Measured properties

Task: give the experimental result for Mn2Nb (P63/mmc, powder, C14, second phase present).
Answer: unit cell a = 4.89 Å, c = 8 Å

Q: What unit cell has been measured for Zn2InTe3Cl (cubic)?
A: a = 6.115 Å.

Q: What unit cell has been measured for NaSm9(SiO4)6O2 (P63/m, powder, apatite)?
A: a = 9.472 Å, c = 6.943 Å.

Task: give the experimental result for Cs2PdBr6 (Fm-3m, K2PtCl6 type).
Answer: unit cell a = 10.62 Å

Q: What unit cell has been measured for Ca5Cd5F2(PO4)6 (H5_7 type)?
A: c = 6.72 Å.

Task: give the experimental result for NbNi2Sn (Fm-3m, powder, AlCu2Mn type).
Answer: unit cell a = 6.162 Å

Q: What unit cell has been measured for K2Mg(SO4)2(H2O)6 (picromerite)?
A: a = 9.06 Å, b = 12.26 Å, c = 6.107 Å.

Q: What unit cell has been measured for CoAs2 (arsenopyrite, 298 K)?
A: b = 5.872 Å.